Values from experiment

LiNbO3 (trigonal, along c, 300 K) | measured | linear thermal expansion coefficient 4.1 10⁻⁶/K